Values from experiment

formula	effective paramagnetic moment (experimental) [μB]
CrTe (for Cr, 400 to 590 K)	4.4
Ce0.8Pr0.2Al2 (average over both rare earths)	2.72